compound & method & static permittivity \\
\hline
CuCl2(H2O)2 (powder, at 63 MHz, powder value converted to compact solid, 291 K) & experiment & 7.58 \\
PbSO4 (anglesite, along a) & experiment & 27.5 \\
Ba3MgTa2O9 (ceramic, dry pressed, nearly bulk density) & experiment & 25 \\
Ca5Ta2TiO12 (ceramic, at 4.2 GHz) & experiment & 38 \\
Ta2O5 (film, anodic oxide film) & experiment & 27.6 \\
Sr0.6Ba0.4Nb2O6 (P4bm, tetragonal tungsten bronze, along c) & experiment & 880 \\
KI (Fm-3m, NaCl structure, at 1.6 kHz, 298 K) & experiment & 4.89 \\
LiF & experiment & 8.9 \\